| compound | unit cell, experimental |
|---|---|
| AgCd2GaS4 (orthorhombic) | c = 6.593 Å |
| K3Mn2F7 (I4/mmm, powder, Sr3Ti2O7 type) | c = 21.592 Å |
| W5Si3 (I4/mcm, W5Si3 type) | a = 9.605 Å, c = 4.964 Å |
| Na2Mn5FeAl(PO4)6 (bobfergusonite, monoclinic) | c = 11.001 Å |